Values from experiment

compound, source, refractive index
KMgCl3(H2O)6 (carnallite), lab-measured, 1.5
"Al2O3 (film, at 550 nm)", lab-measured, 1.6